Measured properties

formula	formation enthalpy (experimental) [kJ/mol]
BeCO3	-1024
SbCl3 (298.15 K)	-381.1
NiFe2O4 (cubic)	-1077
Ni2O3 (298 K)	-485.7
Mn3O4 (298 K)	-1387.8
TaN (298 K)	-242.62
Fe3C (298 K)	20.92
Pd(OH)2 (precipitated, 298 K)	-395
ZnSe (F-43m, zincblende, 298 K)	-159
KH2PO4 (298 K)	-1570.7
KAlO2 (298 K)	-1141
TiAl (298 K)	-75
CaSiO3 (P-1, α (cyclowollastonite), 298.15 K)	-1628.4
AlPO4 (hexagonal, 298.15 K)	-1734
MoBr4	-321
FeS2 (Pnnm, marcasite, 298 K)	-154
Al2O3	-1667
TlF (rhomb, 298 K)	-325.5
KCl	-435.1
TaSi2 (298 K)	-119
C (diamond)	2.093
YC2 (298 K)	-105
CdTe (298 K)	-102.6
ScN (298 K)	-284.5
B2O3 (hexagonal, 298 K)	-1272.8
Y5Pb4	-542.3
PdO (tetragonal)	-119
UO2F2 (R-3m, 298.15 K)	-1648.1
Na2SiO3 (298 K)	-1563.1
Al0.23Ni0.77 (α′, 298 K)	-34.5
VCl2 (298 K)	-489.5
Ce2(SO4)3 (298 K)	-3951.8